Laboratory data

Q: What reflectance has been measured for Pd2Sb (Cmc21, at 470 nm, naldrettite, R2, in air)?
A: 50.9 %.